Laboratory data

Task: give the experimental result for Tl2Ba2CaCu2O8 (film, Tl-2212, epitaxial film on LaAlO3).
Answer: superconducting temperature 105 K

Q: What superconducting temperature has been measured for Nd1.85Ce0.15CuO4 (oxygen content 4-delta; optimally annealed, sample A)?
A: 24 K.

Q: What superconducting temperature has been measured for Bi2Sr2Ca3Cu4O12 (film, 2-2-3-4, nominal oxygen content, actual not stated; annealed in O2)?
A: 90 K.

Task: give the experimental result for NbPt (P42/mnm, CrFe type (tetragonal)).
Answer: superconducting temperature 2.4 K

Task: give the experimental result for Mo80P10B10 (amorphous, liquid-quenched metallic glass).
Answer: superconducting temperature 9 K

Q: What superconducting temperature has been measured for Bi0.26Tl0.74 (L1_2, ordering marked uncertain)?
A: 4.15 K.

Q: What superconducting temperature has been measured for ErMo6S8 (Chevrel phase)?
A: 2.2 K.

Q: What superconducting temperature has been measured for TlBa2Ca3Cu4O11?
A: 120 K.

Q: What superconducting temperature has been measured for EuBa2Cu3O7 (transition midpoint)?
A: 94.9 K.

Q: What superconducting temperature has been measured for SmFeAsO0.9F0.1 (P4/nmm, polycrystal, LaOFeAs structure, midpoint of Meissner transition; nominal composition, actual F content lower)?
A: 51.5 K.

Q: What superconducting temperature has been measured for Al (cubic)?
A: 1.18 K.

Task: give the experimental result for Y2Ba4Cu7O15 (247).
Answer: superconducting temperature 95 K

Q: What superconducting temperature has been measured for Ba0.14WO3 (hexagonal)?
A: 2.2 K.

Task: give the experimental result for Ru0.6Sr2GdCu2.4O8 (Ru-1212, oxygenated, oxygen content 8+delta).
Answer: superconducting temperature 72 K

Q: What superconducting temperature has been measured for LaPdSi3 (I4mm, BaNiSn3 type)?
A: 2.6 K.

Q: What superconducting temperature has been measured for TlBa2CaCu2O7 (ceramic, 1212, maximum, quenched in nitrogen, oxygen loss about 0.035 per formula)?
A: 110 K.

Task: give the experimental result for Ta80Au20 (Pm-3n, A15, composition approximate).
Answer: superconducting temperature 0.55 K

Q: What superconducting temperature has been measured for Tl2Ba2Ca2Cu3O10 (Tl-2223, oxygen-deficient by unstated delta)?
A: 128 K.

Task: give the experimental result for CoSi2.
Answer: superconducting temperature 1.27 K

Q: What superconducting temperature has been measured for Sc3Rh (only about a quarter of sample superconducting)?
A: 0.88 K.

Q: What superconducting temperature has been measured for Hg (solid)?
A: 4.1 K.

Q: What superconducting temperature has been measured for PtSi (Pnma, MnP type, oP8)?
A: 0.9 K.

Q: What superconducting temperature has been measured for YBa2Cu3O7 (ceramic, orthorhombic 1-2-3, zero resistance; oxygen content 7-delta)?
A: 94.1 K.

Task: give the experimental result for RuSr2SmCu2O8 (Ru-1212, approximate, sample dependent).
Answer: superconducting temperature 12 K

Q: What superconducting temperature has been measured for La1.8Sr0.2CuO4 (film, K2NiF4 type, Tc, epitaxial sputtered film on SrTiO3(100), annealed in air at 900 C, nominal target composition)?
A: 25 K.

Q: What superconducting temperature has been measured for SbSn?
A: 1.42 K.

Task: give the experimental result for BaFe1.908Ni0.092As2 (122-type).
Answer: superconducting temperature 19 K

Q: What superconducting temperature has been measured for LaRhP?
A: 2.5 K.

Q: What superconducting temperature has been measured for MoC (Fm-3m, sodium chloride)?
A: 11.3 K.

Q: What superconducting temperature has been measured for Nb3Ge (Pm-3n, A15, CVD, unirradiated, order parameter 0.86)?
A: 20.9 K.

Q: What superconducting temperature has been measured for Nb3Ge (zero magnetic field)?
A: 23.2 K.

Task: give the experimental result for La1.85Sr0.15CuO4 (K2NiF4 type).
Answer: superconducting temperature 39 K